Reported measurements

compound & method & bulk modulus [GPa] \\
\hline
Pt (298 K) & experiment & 283 \\
RbF & experiment & 26 \\